Laboratory data

compound, source, Vickers hardness [kgf/mm²]
"La50Al35Ni15 (amorphous, bulk metallic glass)", lab-measured, 290